Experiment gives CaMg(SiO3)2 (at 589 nm, diopside, single value) a refractive index of 1.67.
Experiments find that ZrO2 (film, visible) has a refractive index of 2.03.